Reported measurements

When SiC (F-43m, β, sphalerite) is measured, the hole mobility is 50 cm²/(V s).

Researchers measured C (Fd-3m, diamond, synthetic, boron-doped, NA-ND 3.5e16 cm-3, 300 K) and found that its hole mobility is 88 cm²/(V s).

Researchers measured GaAs (F-43m, zincblende, drift) and found that its hole mobility is 340 cm²/(V s).

Researchers measured ZnSiAs2 (I-42d, 8.2e+14 carriers per cm³, p-type, grown by HgCl2 transport, Hall, 298 K) and found that its hole mobility is 100 cm²/(V s).

When Cu2Te (hexagonal) is measured, the hole mobility is 900 cm²/(V s).

When PbTe (298 K) is measured, the hole mobility is 750 cm²/(V s).

Researchers measured C (Fd-3m, film, 1.1e+15 carriers per cm³, diamond, p-type, B-doped 3e19 cm-3, deuterium-passivated, [D]/[B]=1, Hall) and found that its hole mobility is 230 cm²/(V s).

When InSb (300 K) is measured, the hole mobility is 900 cm²/(V s).